Experimental results

compound	refractive index (experimental)
H2 (at 514 nm, solid, parahydrogen, 4.4 K)	1.1
CdO (Fm-3m, at 589 nm, monteponite (halite type))	2.5
Y2O3 (film)	1.9
CdTe (at 903 nm, cubic, 298 K)	2.9
LiB3O5 (at 1064 nm, least principal value)	1.6
NaAl(CO3)(OH)2 (at 589 nm, dawsonite, middle principal value)	1.5
Mn7(VO4)2(OH)8 (at 589 nm, middle principal value)	1.8
NaCl (at 1500 nm)	1.5
GaAs	3.2
CuSiF6(H2O)6 (at 589 nm, least principal value)	1.4
Na2ZrSi3O9(H2O)2 (at 589 nm, catapleiite, in the basal plane)	1.6
SrCr2O7(H2O)3 (at 589 nm, monoclinic, least principal value)	1.7
NaBrO3 (at 694.3 nm, cubic)	1.6
Ge (low-frequency limit, 298 K)	4
LiInSe2 (at 600 nm, as-grown crystal, n_Z, greatest principal value)	2.5
Eu2SiO4 (at 589 nm, least principal value)	1.8
Ca5(PO4)3(OH) (at 589 nm, apatite, along c)	1.6
Tl2Cu(SeO4)2(H2O)6 (at 656 nm, monoclinic, least principal value)	1.6
CaCO3 (at 589 nm, calcite, mean of highest and lowest indices)	1.6
SiO2 (α-quartz, electronic long-wavelength limit, extrapolated from dispersion, along c)	1.5
MgF2 (P42/mnm, at 587.56 nm, sellaite, in the basal plane, 292.65 K)	1.4
SiO2 (amorphous, vitreous silica, visible)	1.5
Na0.75K0.25Cl (at 589 nm)	1.5
LiF (at 1000 nm)	1.4
NiSO4(H2O)6 (at 486 nm, α, along c)	1.5
MgAl(SO4)2F(H2O)18 (at 589 nm, least principal value)	1.4
Si3N4 (amorphous, film, stoichiometric LPCVD film)	2
Ge (at 1e+06 nm, at 300 GHz, partly sample-dependent)	4
K2Mg2(SO4)3 (at 589 nm, langbeinite)	1.5
TiO2 (I41/amd, film, at 266 nm, anatase, reactive sputter deposited, 298 K)	2.5
MnO(OH) (P21/c, at 671 nm, manganite, least principal value)	2.2
CaY(CO3)2F (at 589 nm, synchysite-(Y), along c)	1.7